| compound | thermal conductivity [W/(m K)], lab-measured |
|---|---|
| Al2O3 (sapphire, 373 K) | 30 |
| B4C | 39 |